compound, source, formation enthalpy [kJ/mol]
"Cu6Sn5 (P63/mmc, NiAs type)", measured, -67
FeO (298 K), measured, -267
Na2Se2O5 (298.15 K), measured, -1220
"Ca4Al2(NO3)2(OH)12(H2O)4 (AFm, 298 K)", measured, -7720
"XeF4 (solid, 298 K)", measured, -284
"CaCO3 (Pnma, aragonite, 298 K)", measured, -1210
CsI (298 K), measured, -346
RbI (298 K), measured, -334